Experimental results

[measured] CaCO3 (calcite): transverse speed of sound = 3.3 km/s
[measured] Fe3Si (along [100], 293 K): transverse speed of sound = 4.3 km/s
[measured] CaMgSi2O6 (diopside, displacement along [0-11], along [011]): transverse speed of sound = 4.8 km/s
[measured] GaAs (polarised along [1-10], along [110], 293 K): transverse speed of sound = 2.5 km/s
[measured] RbMnF3 (Pm-3m, cubic perovskite, isotropic Hill average of measured single-crystal elastic constants, 300 K): transverse speed of sound = 2.8 km/s
[measured] AlN (P63mc, wurtzite, derived from elastic constants, along [001]): transverse speed of sound = 6.2 km/s
[measured] Zr0.92Y0.16O2.08 (Fm-3m, fluorite, Hill average of single-crystal elastic constants, 298 K): transverse speed of sound = 3.7 km/s
[measured] KCoF3 (Pm-3m, cubic perovskite, isotropic Hill average of measured single-crystal elastic constants, 298 K): transverse speed of sound = 3.1 km/s
[measured] Ce (293 K): transverse speed of sound = 1.4 km/s
[measured] TiB2 (ceramic, typical polycrystalline ceramic, density 4.48 g/cm3): transverse speed of sound = 7.3 km/s
[measured] Ba6Gd2Al4O15 (ceramic, about 95% dense ceramic, 298 K): transverse speed of sound = 2.9 km/s
[measured] KBr (Fm-3m, rock salt, Hill average of single-crystal constants, 300 K): transverse speed of sound = 1.7 km/s
[measured] Sr(NO3)2 (Hill average of single-crystal elastic constants, 293 K): transverse speed of sound = 2 km/s
[measured] GaAs (F-43m, zincblende, faster shear mode, along [110], 298 K): transverse speed of sound = 3.3 km/s
[measured] Nb (cubic, 0 K): transverse speed of sound = 2.1 km/s
[measured] CdS (hexagonal, polarised along [001], along [100], 293 K): transverse speed of sound = 1.8 km/s
[measured] GaAs (300 K): transverse speed of sound = 3.4 km/s